Measurements on Y2.60Ca0.40Fe4.60Si0.40O12 (Ia-3d, garnet, extrapolated to infinite field and 0 K, 0 K) yield a saturation moment per atom of 0.15 μB.

By experiment, one obtains for Fe2O3 (γ, approximate) a saturation moment per atom of 0.49 μB.